As measured, Mg2SiO4 (Pnma, polycrystal, forsterite, adiabatic modulus, 298 K) is found to have a pressure derivative of the bulk modulus of 4.5. Al (isothermal, 298 K) was studied experimentally, and its pressure derivative of the bulk modulus equals 5.2. Mg2SiO4 (polycrystal, wadsleyite, adiabatic, 298 K) was studied experimentally, and its pressure derivative of the bulk modulus equals 4.2. KBr (298 K) was studied experimentally, and its pressure derivative of the bulk modulus equals 5.4. Ni(OH)2 was studied experimentally, and its pressure derivative of the bulk modulus equals 4.7. As measured, Al2O3 (R-3c, corundum, adiabatic modulus, at about the Debye temperature) is found to have a pressure derivative of the bulk modulus of 4.3. As measured, PbBi2S4 (orthorhombic) is found to have a pressure derivative of the bulk modulus of 6.3. As measured, Ni (Fm-3m, fcc) is found to have a pressure derivative of the bulk modulus of 6.1. Cs was studied experimentally, and its pressure derivative of the bulk modulus equals 3.8. As measured, RbBr is found to have a pressure derivative of the bulk modulus of 5.6. As measured, MgSiO3 (perovskite) is found to have a pressure derivative of the bulk modulus of 3.7. As measured, MgAl2O4 (Fd-3m, spinel, adiabatic) is found to have a pressure derivative of the bulk modulus of 5.7. Mg3Si4O10(OH)2 (talc) was studied experimentally, and its pressure derivative of the bulk modulus equals 12. As measured, Yb4Bi3 (I-43d, polycrystal, anti-Th3P4, approximate, Murnaghan fit, 298 K) is found to have a pressure derivative of the bulk modulus of 7. Fe3O4 (Fd-3m, magnetite) was studied experimentally, and its pressure derivative of the bulk modulus equals 5.1. Kr (solid, 81 K) was studied experimentally, and its pressure derivative of the bulk modulus equals 7.5. InTe (6-coordinate) was studied experimentally, and its pressure derivative of the bulk modulus equals 2.3. As measured, Mg1.86Fe1.08Ca0.06Al2Si3O12 (Ia-3d, garnet, adiabatic modulus) is found to have a pressure derivative of the bulk modulus of 4.9. AgBr (adiabatic value corrected to isothermal, 295 K) was studied experimentally, and its pressure derivative of the bulk modulus equals 7.2. Al was studied experimentally, and its pressure derivative of the bulk modulus equals 4.7. As measured, (NH3)K3C60 (powder, orthorhombic, single fit across Fmmm and high-pressure Fddd data to 3.9 GPa, 298 K) is found to have a pressure derivative of the bulk modulus of 13. As measured, Mg2SiO4 (Pnma, forsterite, adiabatic modulus) is found to have a pressure derivative of the bulk modulus of 5. As measured, Ni2Si (Pnma, orthorhombic Pbnm) is found to have a pressure derivative of the bulk modulus of 4.5. CeAl2 (Fd-3m, powder, C15 Laves, methanol-ethanol medium, 298 K) was studied experimentally, and its pressure derivative of the bulk modulus equals 3.